Measured properties

Al2SiO5 (sillimanite) by measurement -> standard entropy 25 cal/(mol K)